Laboratory data

According to lab measurements, Ag2GeTe3 has a melting point of 330 °C. In the laboratory, K3Nd2Cl9 shows a melting point of 615 °C. According to lab measurements, U has a melting point of 1135 °C. In the laboratory, Ba2B2O5 (congruent) shows a melting point of 1150 °C. In the laboratory, Li2CO3 (approximate) shows a melting point of 723 °C. According to lab measurements, GaAs (F-43m, zincblende, at 0.976 atm vapour pressure) has a melting point of 1238 °C. According to lab measurements, AuMn (Pm-3m, CsCl type) has a melting point of 1260 °C. According to lab measurements, Nd3Te4 has a melting point of 1862 °C. In the laboratory, Sn (commercial metal) shows a melting point of 228 °C. In the laboratory, CrF3 shows a melting point of 1425 °C. According to lab measurements, Ba3(PO4)2 has a melting point of 1727 °C. In the laboratory, CdO (Fm-3m, halite) shows a melting point of 1430 °C. According to lab measurements, PaCl5 has a melting point of 301 °C. According to lab measurements, TiC0.95 (Fm-3m, NaCl type) has a melting point of 3200 °C. In the laboratory, V2O5 (Pmmn, orthorhombic, approximate) shows a melting point of 670 °C. In the laboratory, Na2SO4(H2O)10 (incongruent, decomposes to anhydrous salt) shows a melting point of 32.383 °C. According to lab measurements, CaBr2(H2O)6 (hexagonal crystal) has a melting point of 38.2 °C. According to lab measurements, Na3Fe(SO4)3 (dissociates in air, losing SO3) has a melting point of 624 °C. According to lab measurements, Pa has a melting point of 1570 °C. In the laboratory, Rb3CoCl5 (incongruent) shows a melting point of 506 °C. In the laboratory, SrBeF4 (congruent) shows a melting point of 954 °C. According to lab measurements, PbF2 has a melting point of 823 °C. According to lab measurements, Tl4CdI6 (incongruent) has a melting point of 357 °C. In the laboratory, Ca shows a melting point of 852 °C. In the laboratory, Rh0.501Co0.499 shows a melting point of 1540 °C. In the laboratory, AlAs (F-43m, zincblende) shows a melting point of 1740 °C. In the laboratory, EuSi2 shows a melting point of 1500 °C. In the laboratory, HSiI3 shows a melting point of 8 °C. In the laboratory, CaBr2(H2O)6 shows a melting point of 38 °C. According to lab measurements, Ni(NO3)2(H2O)6 (melts in its water of crystallisation) has a melting point of 56.7 °C. In the laboratory, K2FeCl4 shows a melting point of 399 °C. In the laboratory, Sr3Bi2O6 (rhombohedral, incongruent) shows a melting point of 1210 °C.